Values from experiment

Gd0.8Ho0.2Ni5 | experimental | Curie temperature 35 K
Fe1.44Cr1.12Ti0.44O4 (magnetic transition from sharp drop of magnetisation on warming) | experimental | Curie temperature 140 K
LaKMn0.8Fe0.2MoO6 (P222, polycrystal, orthorhombic double perovskite, at 500 Oe) | experimental | Curie temperature 110 K
Eu8Ga15Ge29.5 (Pm-3n, type-I clathrate) | experimental | Curie temperature 36 K
YbPdCu4 (F-43m, C15b (AuBe5 type)) | experimental | Curie temperature 0.8 K
Tm3Fe5O12 (Ia-3d, garnet, ferrimagnetic ordering, listed as Neel temperature) | experimental | Curie temperature 549 K
Cu2MnSn (Fm-3m, Heusler) | experimental | Curie temperature 530 K
Eu3S4 | experimental | Curie temperature 3.8 K
La0.9Pb0.1MnO3 | experimental | Curie temperature 235 K
Ag5V3F14 (powder) | experimental | Curie temperature 12 K
Pr2Fe14B | experimental | Curie temperature 567 K
MnFe2O4 (Fd-3m, spinel, about 20% inverse) | experimental | Curie temperature 573 K